According to lab measurements, Hg (solid, solid at melting point) has a density of 14 g/cm³.

According to lab measurements, Ag (specific gravity relative to water at 4 C) has a density of 10 g/cm³.

According to lab measurements, InAs (given as specific gravity) has a density of 5.7 g/cm³.

According to lab measurements, Al5BO9 (ceramic, 99% dense) has a density of 2.9 g/cm³.

In the laboratory, CaMn2Al2BSi4O15(OH) (P-1, tinzenite, X-ray density from cell) shows a density of 3.5 g/cm³.

According to lab measurements, Na0.3Ca0.7Al1.7Si2.3O8 (plagioclase, crystal at 1480 C, 1753 K) has a density of 2.6 g/cm³.

According to lab measurements, Na4Ge9O20 (calculated from lattice constants) has a density of 4.3 g/cm³.

In the laboratory, CuHo3.33Pb1.5Se7 (monoclinic) shows a density of 7.3 g/cm³.

According to lab measurements, ZrSiO4 (I41/amd, zircon, theoretical full density) has a density of 4.7 g/cm³.

In the laboratory, Pt0.798Ir0.202 (293 K) shows a density of 22 g/cm³.

According to lab measurements, MnAl(PO3OH)2(OH)(H2O)6 (sinkankasite, triclinic, calculated from X-ray cell) has a density of 2.2 g/cm³.

According to lab measurements, BaGd2Se4 (Pnma, CaFe2O4 type) has a density of 6.2 g/cm³.

In the laboratory, Ne (solid, solid at melting point) shows a density of 1.4 g/cm³.

According to lab measurements, NH2SO3H (orthorhombic, printed as relative density) has a density of 2.1 g/cm³.

According to lab measurements, InTe (663 K) has a density of 5.9 g/cm³.

In the laboratory, K shows a density of 0.86 g/cm³.

In the laboratory, Ca(PO3)2 (amorphous, melt-derived metaphosphate glass) shows a density of 2.7 g/cm³.

In the laboratory, K68Na13Ca36Ba1.5(AlO2)152(SiO2)520(H2O)700 (paulingite) shows a density of 2.2 g/cm³.

In the laboratory, C (Fd-3m, diamond, specific gravity, water at 0 C = 1) shows a density of 3.5 g/cm³.

According to lab measurements, Li2CrO4(H2O)2 (P212121) has a density of 2.1 g/cm³.

According to lab measurements, Be3N2 (α, cubic, theoretical density) has a density of 2.7 g/cm³.

According to lab measurements, Ca10(SiO4)(PO4)4(SO4)(OH)2 (hexagonal, calculated from X-ray cell) has a density of 3.1 g/cm³.

In the laboratory, BaNClO3 (Pnma, X-ray density) shows a density of 4.6 g/cm³.

According to lab measurements, P (red, marked uncertain, 298 K) has a density of 2.2 g/cm³.